Laboratory data

[experimental] Mn0.98Fe1.86O4 (along [100], 300 K): saturation magnetostriction = -35 10⁻⁶
[experimental] Fe3O4 (magnetite, along [111]): saturation magnetostriction = 72.6 10⁻⁶
[experimental] NiFe2O4 (spinel, along [111]): saturation magnetostriction = -14 10⁻⁶
[experimental] Fe0.938Si0.062 (Fe-3.2 wt% Si, grain-oriented, along [111]): saturation magnetostriction = -4 10⁻⁶
[experimental] CoFe2O4 (ceramic, sintered, annealed without magnetic field): saturation magnetostriction = -194 10⁻⁶
[experimental] Ni (polycrystal, 300 K): saturation magnetostriction = -37 10⁻⁶
[experimental] Fe (α, along [111]): saturation magnetostriction = -20.7 10⁻⁶
[experimental] Y3Fe5O12 (along [100], 298 K): saturation magnetostriction = -1.3 10⁻⁶
[experimental] Ni0.8Fe2.2O4 (cubic, along [111]): saturation magnetostriction = -4 10⁻⁶
[experimental] Ho3Fe5O12 (Ia-3d, garnet, along [111], 78 K): saturation magnetostriction = -56.3 10⁻⁶
[experimental] Y3Fe4.2Ga0.8O12 (along [111], 300 K): saturation magnetostriction = -1 10⁻⁶
[experimental] Co: saturation magnetostriction = -52 10⁻⁶
[experimental] Ni85.1Co0.5Fe10.1W3.9 (polycrystal, 90 K): saturation magnetostriction = -3.1 10⁻⁶
[experimental] Fe0.512Ni0.488 (polycrystal, fcc, 50 wt% Ni, 87 K): saturation magnetostriction = 26.8 10⁻⁶
[experimental] Fe7S8 (C2/c, monoclinic pyrrhotite): saturation magnetostriction = 10 10⁻⁶
[experimental] Fe0.612Ni0.388 (fcc, along [111]): saturation magnetostriction = 26 10⁻⁶
[experimental] Fe56Co7Ni7Zr10B20 (amorphous, bulk metallic glass, annealed 300 s at 800 K): saturation magnetostriction = 10 10⁻⁶
[experimental] Fe68Cr10Si10B12 (amorphous, melt-quenched ribbon, 298 K): saturation magnetostriction = 7.3 10⁻⁶
[experimental] Fe (Im-3m, bcc, bulk, along [100]): saturation magnetostriction = 20 10⁻⁶
[experimental] Fe83Ga17 (polycrystal, parallel minus perpendicular strain (3/2 lambda_s), textured rolled sheet, sulfur annealed 1080 C): saturation magnetostriction = 143 10⁻⁶
[experimental] Ti0.04Fe2.96O4 (along [111], 293 K): saturation magnetostriction = 86 10⁻⁶
[experimental] Fe2O3 (powder, γ, particles in magnetic recording tape): saturation magnetostriction = -5 10⁻⁶
[experimental] Fe3Al (Fe3Al-type ordered, annealed, ordered, along [111]): saturation magnetostriction = 35 10⁻⁶
[experimental] Co (P63/mmc, polycrystal, hcp, 298 K): saturation magnetostriction = -71 10⁻⁶